Reported measurements

formula & method & piezoelectric coefficient e22 [C/m²] \\
\hline
LiNbO3 & experiment & 2.5 \\